HfN (Fm-3m, NaCl type) | lab-measured | resistivity 32 μΩ cm
Cu (fcc, fully cold worked, 293 K) | lab-measured | resistivity 1.78 μΩ cm
W (573 K) | lab-measured | resistivity 12.4 μΩ cm
Sb (conductivity, 273 to 303 K) | lab-measured | resistivity 40.3 μΩ cm
Cu (Fm-3m, fcc, ideal resistivity, impurity part subtracted, 273.15 K) | lab-measured | resistivity 1.55 μΩ cm
U3As4 (I-43d, Th3P4 type, along [110], 300 K) | lab-measured | resistivity 491 μΩ cm
Al (800 K) | lab-measured | resistivity 8.72 μΩ cm
Cr7C3 (hexagonal) | lab-measured | resistivity 109 μΩ cm
Ho (polycrystal, residual resistivity subtracted, 200 K) | lab-measured | resistivity 64 μΩ cm
Fe (commercially pure, 293 K) | lab-measured | resistivity 10.1 μΩ cm
CrO2 (film, film on single-crystal oxide substrate, approximate value, 298 K) | lab-measured | resistivity 480 μΩ cm
Al (electrical conductivity, 100 K) | lab-measured | resistivity 0.476 μΩ cm
YB4 (as-grown, in the basal plane, 298 K) | lab-measured | resistivity 28.5 μΩ cm
Fe (pure, 288 K) | lab-measured | resistivity 10.4 μΩ cm
Cu0.2281Pd0.7719 (300 K) | lab-measured | resistivity 37.16 μΩ cm
Ag (at 0.90 of melting temperature) | lab-measured | resistivity 7 μΩ cm
Ho (298 K) | lab-measured | resistivity 81.4 μΩ cm
Pb | lab-measured | resistivity 22.7 μΩ cm
Sr (Fm-3m, FCC, 298 K) | lab-measured | resistivity 13 μΩ cm
Cu0.6831Ni0.3169 (273 K) | lab-measured | resistivity 36.67 μΩ cm
Cu0.805Zn0.195 (composition converted from weight percent) | lab-measured | resistivity 5.4 μΩ cm
Ta (1800 K) | lab-measured | resistivity 71 μΩ cm
W (bulk) | lab-measured | resistivity 4.82 μΩ cm
Ta (commercially pure, 298 K) | lab-measured | resistivity 13.5 μΩ cm
Au0.9816Pd0.0184 (293 K) | lab-measured | resistivity 2.86 μΩ cm
Cu (99.999% pure, 293 K) | lab-measured | resistivity 1.673 μΩ cm
NiSi2 (film, approximate value, silicide formed by reaction at 750 C) | lab-measured | resistivity 50 μΩ cm
In (body-centered tetragonal, 273 K) | lab-measured | resistivity 8.2 μΩ cm
CoSi2 (film, furnace-annealed film) | lab-measured | resistivity 18 μΩ cm
Cu (conductivity, rod, 373 K) | lab-measured | resistivity 2.31 μΩ cm
Sb (R-3m, A7, 273 K) | lab-measured | resistivity 39 μΩ cm
La2Mo2O7 (298 K) | lab-measured | resistivity 300 μΩ cm